Experimental results

- Cu (given as free energy of vacancy formation): vacancy formation energy (measured) 32 kcal/mol